Experimental results

compound	formation enthalpy (experimental) [kcal/mol]
RbAl(SO4)2(H2O)12 (298 K)	-1450
Tl2O3 (298 K)	-98
PuC0.87 (298 K)	-12
CoS (298 K)	-22
Cs3Ti2Br9	-623
CaF2 (precipitated, 291 K)	-290
NaNO2 (298 K)	-85
As4O6 (monoclinic, 298 K)	-313